Values from experiment

## Al (polycrystal, 298 K)
Experimental results
Young's modulus: 70.9 GPa

## Cd (in the basal plane)
Experimental results
Young's modulus: 81.34 GPa

## Nb (low-temperature limit)
Experimental results
Young's modulus: 110.87 GPa

## Pd (along [100])
Experimental results
Young's modulus: 65 GPa

## W (polycrystal, 298 K)
Experimental results
Young's modulus: 407.17 GPa

## KAl2(AlSi3O10)(OH)2 (mica, basal plane)
Experimental results
Young's modulus: 170 GPa

## Al2O3 (ceramic, sintered, 3-7% porosity)
Experimental results
Young's modulus: 360 GPa

## W (fibre)
Experimental results
Young's modulus: 410 GPa

## Rh (Fm-3m, fcc, sample of hardness 135 HB)
Experimental results
Young's modulus: 380 GPa

## Co (P63/mmc, hcp)
Experimental results
Young's modulus: 211 GPa

## Tc (hcp)
Experimental results
Young's modulus: 322 GPa

## IrNb (P4/mmm, L1_0)
Experimental results
Young's modulus: 268 GPa

## TiB2 (ceramic, sintered)
Experimental results
Young's modulus: 557 GPa

## (ZrO2)0.972(Y2O3)0.028 (ceramic, tetragonal, 99.6% dense, sintered at 1500 C, minor cubic phase)
Experimental results
Young's modulus: 221 GPa

## SiO2 (amorphous, silica optical fibre)
Experimental results
Young's modulus: 70 GPa

## C (Fd-3m, diamond, indenter tip)
Experimental results
Young's modulus: 1140 GPa